W (extrapolated to 0 K, 0 K) | experimental | density 19.317 g/cm³